Values from experiment

## W (bcc, 273 K)
Lab-measured results
thermal conductivity: 190 W/(m K)

## Cr (873 K)
Lab-measured results
thermal conductivity: 69 W/(m K)